Measured properties

| formula | reflectance [%], measured |
|---|---|
| CuO (at 589 nm, tenorite, minimum over orientations, anisotropic) | 19 |
| Pb3Sn4FeSb2S14 (at 400 nm, cylindrite, R2, higher of two polarisations) | 38 |
| NiTeSe (at 650 nm, kitkaite, in the basal plane) | 62.3 |
| Pb3Sn4FeSb2S14 (at 640 nm, cylindrite, R1, lower of two polarisations) | 29.9 |
| As4S5 (at 625 nm, uzonite, R1, polished section) | 19.4 |
| SiC ((0001) face, at 546 nm, 298 K) | 20.7 |
| MoO2 (film, at 500 nm, CVD from dioxydichloride) | 16 |
| Cu (film, at 650 nm, fresh vacuum-evaporated surface) | 96.6 |
| Ag (at 600 nm) | 92.7 |
| Ag (film, at 1000 nm, chemically deposited, fresh thick layer) | 95 |
| LiNbO3 (at 308 nm, mainly polished surfaces, 298 K) | 20 |
| Pb9As13S28 (P21, at 700 nm, liveingite, R2, maximum for polarised light) | 33.4 |
| Nb (at 2000 nm) | 93 |
| Si (at 532 nm) | 37.4 |
| Pt (film, at 650 nm, freshly evaporated opaque film) | 76.4 |
| Au (film, at 600 nm, freshly evaporated mirror coating, 293 K) | 88 |